Measured properties

By experiment, one obtains for Pt (293 K) a thermal conductivity of 70.1 W/(m K).
Measurements on Si3N4 yield a thermal conductivity of 14.6 W/(m K).
By experiment, one obtains for Cr7C3 (film, CVD coating) a thermal conductivity of 11 W/(m K).
Measurements on VC (Fm-3m, rock salt) yield a thermal conductivity of 24.8 W/(m K).
By experiment, one obtains for Al23O27N5 (ceramic, spinel-type ALON, 223 K) a thermal conductivity of 17.36 W/(m K).
Measurements on SrSO4 (celestine, along a, 298 K) yield a thermal conductivity of 1.7 W/(m K).
By experiment, one obtains for AlN (ceramic, commercial substrate, reducing sintering) a thermal conductivity of 160 W/(m K).
By experiment, one obtains for ZrBe13 (cubic, 1144 K) a thermal conductivity of 36.3 W/(m K).
By experiment, one obtains for TlCl (273 K) a thermal conductivity of 0.962 W/(m K).
By experiment, one obtains for Ir (from smoothed fit to data, 298 K) a thermal conductivity of 147.98 W/(m K).
Measurements on Dy (P63/mmc, hcp, 298 K) yield a thermal conductivity of 10.7 W/(m K).
Measurements on Ti4AlN2.9 (298 K) yield a thermal conductivity of 12 W/(m K).